Experiment gives BaFe12O19 (M-type hexaferrite, Fe 2b site to O3, for Fe-O) a bond length of 1.867 Å.
Experiment gives CrCl2 (equatorial, for Cr-Cl) a bond length of 2.4 Å.
Experiments find that AuZn (Pm-3m, CsCl type, for Au-Zn) has a bond length of 2.72 Å.
Experiment gives RhSb2 (P21/c, arsenopyrite type, shorter, bonding metal-metal distance, for Rh-Rh, 298 K) a bond length of 3.03 Å.
Experiment gives Y2TiO5 (Pnma, orthorhombic, mean of 7 Y-O in first shell, for Y-O) a bond length of 2.34 Å.
Experiments find that S2N2(SbCl5)2 (I-42d, for Sb-N) has a bond length of 2.28 Å.
Experiment gives Yb (for Yb-Yb) a bond length of 3.866 Å.
Experiments find that CuSO4(H2O)5 (water H2O(6), second H, for O-H) has a bond length of 1 Å.
Experiments find that HfO2 (cubic, fluorite type, for Hf-O) has a bond length of 2.21 Å.
Experiment gives Cs2Lu7Cl18C (for Lu-C) a bond length of 2.543 Å.
Experiments find that NiCl2(H2O)4 (tetragonal, Ni to water molecule centre, for Ni-O) has a bond length of 2.13 Å.
Experiment gives AlTh (C2221, for Th-Th) a bond length of 3.85 Å.
Experiments find that ZrF4 (eight-coordinate Zr, antiprism, for Zr-F) has a bond length of 2.11 Å.
Experiment gives AgO (monoclinic, for Ag-O) a bond length of 2.03 Å.
Experiment gives Ca0.923Dy0.077S1.0385 (Fm-3m, powder, NaCl type, mean cation-S distance, cation vacancies, prepared at 1200 C, for (Ca,Dy)-S) a bond length of 2.847 Å.
Experiment gives ZrSiO4 (I41/amd, zircon, shorter set of 4; other 4 at 2.29 A, for Zr-O) a bond length of 2.15 Å.
Experiments find that HgTe (F-43m, zincblende, for Hg-Te) has a bond length of 2.81 Å.
Experiment gives ZrH2 (ε, for Zr-H) a bond length of 2.08 Å.
Experiment gives VO2 (P42/mnm, rutile R, along edge-sharing chains, high-temperature phase, for V-V) a bond length of 2.86 Å.
Experiment gives FePb4Sb6S14 (jamesonite, shortest bond, third Sb site, for Sb-S) a bond length of 2.44 Å.
Experiments find that Mg2SiO4 (Pnma, forsterite, Mg(1)-O(2) bond, for Mg-O, 298 K) has a bond length of 2.067 Å.
Experiment gives MnF2 (P42/mnm, rutile, four longer coplanar bonds of the MnF6 octahedron, for Mn-F) a bond length of 2.132 Å.
Experiment gives LiHSeO4 (O coordinated by 1 metal only, for Se-O) a bond length of 1.617 Å.
Experiment gives Ar (solid, for Ar-Ar) a bond length of 3.8 Å.
Experiments find that CeFeSi (P4/nmm, PbFCl type, for Ce-Fe) has a bond length of 3.005 Å.
Experiments find that TiS2 (P-3m1, CdI2 type, for Ti-S) has a bond length of 2.42 Å.
Experiment gives Sb (grey, rhombohedral, for Sb-Sb) a bond length of 2.908 Å.
Experiment gives HgTe (from lattice constant, for Hg-Te) a bond length of 2.79 Å.
Experiments find that S (amorphous, for S-S) has a bond length of 2.07 Å.
Experiments find that BaS2O3(H2O) (for Ba-O) has a bond length of 2.775 Å.
Experiment gives (NH4)2CrO4 (terminal O, tetrahedral, for Cr-O) a bond length of 1.66 Å.
Experiment gives YBa2Cu3O7 (in-plane O(2)-Cu(2) bond, E parallel to a, for Cu-O, 90 K) a bond length of 1.9 Å.